- CeO2 (ceramic, typical insulator ceramic, specific gravity 7.0, 298 K): thermal conductivity (measured) 12.1 W/(m K)